As measured, Ge (substitutional, donor (0/+), for P) is found to have a defect level below the conduction band of 0.01 eV.

As measured, GaP (F-43m, donor, for Li) is found to have a defect level below the conduction band of 0.061 eV.

As measured, Si (p-type, for Ti) is found to have a defect level below the conduction band of 0.24 eV.

As measured, Si (donor, approximate value, for As) is found to have a defect level below the conduction band of 0.05 eV.

Si (double acceptor, for Au-H pair) was studied experimentally, and its defect level below the conduction band equals 0.19 eV.

InP (donor, isolated substitutional, for Au) was studied experimentally, and its defect level below the conduction band equals 0.55 eV.

As measured, Ga2O3 (C2/m, β, deep acceptor, mainly on octahedral Ga(II) site, for Fe) is found to have a defect level below the conduction band of 0.8 eV.

CdTe (donor, substitutional, for In) was studied experimentally, and its defect level below the conduction band equals 0.01 eV.

As measured, Si (localized state of isolated stacking faults, for stacking fault) is found to have a defect level below the conduction band of 0.3 eV.

As measured, Si (acceptor, for Au-Mn pair) is found to have a defect level below the conduction band of 0.24 eV.

B (R-3m, beta-rhombohedral, donor, for C) was studied experimentally, and its defect level below the conduction band equals 0.32 eV.

Ge (acceptor, fourth gold level Au(4), for Au) was studied experimentally, and its defect level below the conduction band equals 0.04 eV.

Si (for Rh) was studied experimentally, and its defect level below the conduction band equals 0.31 eV.

As measured, Si (donor ionisation energy, for As) is found to have a defect level below the conduction band of 0.053 eV.

GaP (isoelectronic electron trap, Cd on Ga site, O on P site, for Cd-O nearest-neighbour pair) was studied experimentally, and its defect level below the conduction band equals 0.4 eV.

As measured, CdS (donor, on Cd site, for Al) is found to have a defect level below the conduction band of 0.03 eV.